Values from experiment

MgSiO3 (ilmenite, 298 K) | experimental | volume thermal expansion coefficient 23 10⁻⁶/K